[experimental] Be3Al2Si6O18 (at 589 nm, beryl, flux-grown synthetic emerald, iron added, in the basal plane): refractive index = 1.58
[experimental] NaFe3(PO4)2(OH)4(H2O)2 (P41, at 589 nm, avelinoite, along c): refractive index = 1.769
[experimental] Cd (P63/mmc, at 578 nm, close-packed hexagonal): refractive index = 1.8
[experimental] LiNbO3 (at 3390 nm, trigonal (3m), along c): refractive index = 2.081